Values from experiment

PdCl2 (orthorhombic, 298 K) | measured | formation enthalpy -41.39 kcal/mol
CaCl2(CaO)3(H2O)3 (298 K) | measured | formation enthalpy -910.6 kcal/mol
SbBr3 (298 K) | measured | formation enthalpy -62.1 kcal/mol
OsO4 (298 K) | measured | formation enthalpy -93.6 kcal/mol